Laboratory data

Nb3Ir (Pm-3n, A-15) was studied experimentally, and its superconducting temperature equals 1.6 K.

As measured, LuRh4B4 (body-centred tetragonal) is found to have a superconducting temperature of 8.61 K.

Hg0.95Ba2Ca3Cu4O10.05 (polycrystal, Hg1234, underdoped, nominal composition) was studied experimentally, and its superconducting temperature equals 127 K.

V0.5Ti0.49Zr0.01 (polycrystal, bcc, as cast) was studied experimentally, and its superconducting temperature equals 7.7 K.